| compound | saturation moment per atom [μB], lab-measured |
|---|---|
| Lu2Co17 | 1.44 |
| Tb2Fe14BH4.4 (at 2 T, 4.2 K) | 0.636 |
| MnV2O4 | 0.381 |
| Rh2FeGe (in 3 kOe, 77 K) | 0.547 |
| Y3Co3Ni10B2 (in 5 T, sample with YCo5 and YCo4B impurities, 5 K) | 0.133 |
| Sr2FeMoO6 (I4/mmm, polycrystal, double perovskite, reduced by Fe/Mo antisite disorder) | 0.3 |
| Fe67Si33 (disordered alloy, per Fe atom, 5 K) | 0.804 |
| LuFe11Ti (ThMn12 type, 4.2 K) | 1.34 |
| SmFe4As12 (polycrystal, filled skutterudite, at 7 T, 2 K) | 0.0365 |
| Na2NiFeF7 (weberite type) | 0.136 |
| K5V3F14 (P4/mnc, chiolite type, 0 K) | 0.0977 |
| Gd2Fe14BH4.4 (at 2 T, 4.2 K) | 1.04 |
| Na5Fe3F14 (powder, γ, extrapolated to 0 K) | 0.226 |
| Co (film, fcc, 10 ML film, Cu/Co/Cu(001), 4 K) | 1.8 |
| Nd1.1Fe4B4 (4.2 K) | 0.266 |
| Fe (from saturation polarisation, 298 K) | 2.1 |
| CrO2 (0 K) | 0.69 |
| ZnMnF6 (4.2 K) | 0.359 |
| Li0.5Fe2.5O4 (inverse spinel, 0 K) | 0.371 |
| GdRuSi (powder, 4 K) | 2.3 |
| Fe79Cu1Si5B15 (amorphous, per Fe atom, extrapolated to 0 K from 77 and 293 K, 0 K) | 1.7 |
| Fe82Si5B13 (amorphous, per Fe atom, extrapolated to 0 K from 77 and 293 K, 0 K) | 1.77 |
| Sm2Fe17N2.3 (R-3m, Th2Zn17 type, 4.2 K) | 2.06 |
| Ni (fcc, total moment, extrapolated to 0 K, 0 K) | 0.62 |